Values from experiment

Y5Si3 was studied experimentally, and its melting point equals 1850 °C.